Experiment gives Al2O3 (ceramic, 99.5% purity alumina) a thermal conductivity of 0.37 W/(cm K).
Experiments find that Bi2(SnO3)3 (specimen density 7.60 g/cm3, 375.5 K) has a thermal conductivity of 0.028 W/(cm K).
Experiment gives TeO2 (P41212, paratellurite, peak value, along c, 5 K) a thermal conductivity of 16 W/(cm K).
Experiment gives LiF (78 K) a thermal conductivity of 1.3 W/(cm K).
Experiments find that Si (film, fine-grained polycrystalline film, approximate) has a thermal conductivity of 0.3 W/(cm K).
Experiment gives SiC (electrically insulating substrate) a thermal conductivity of 3.3 W/(cm K).
Experiment gives Sn (80 K) a thermal conductivity of 0.91 W/(cm K).
Experiment gives Cu (practically constant over the range, 100 to 1000 K) a thermal conductivity of 3.8 W/(cm K).